Experimental results

## Al(OH)3 (P21/c, at 589 nm, gibbsite, greatest principal value)
Measured results
refractive index: 1.587

## Na2B4O7(H2O)5
Measured results
refractive index: 1.46

## NaCaSr3Y(CO3)6(H2O)3 (at 589 nm, donnayite, middle principal value)
Measured results
refractive index: 1.646

## Al2SiO4F2 (at 589 nm, topaz, natural, blue and colorless, least principal value)
Measured results
refractive index: 1.61